Task: give the experimental result for SiH3CN.
Answer: melting point 32.4 °C